[measured] Dy2PbTe4 (congruent): melting point = 1180 °C
[measured] PbBr2 (PbCl2 type): melting point = 371 °C
[measured] BaMoO4 (I41/a, scheelite): melting point = 1480 °C
[measured] Co(ClO3)2(H2O)6: melting point = 50 °C
[measured] Mg: melting point = 644 °C
[measured] FeSi (congruent): melting point = 1410 °C
[measured] TiB2: melting point = 3230 °C
[measured] Ge (Fd-3m, diamond): melting point = 937 °C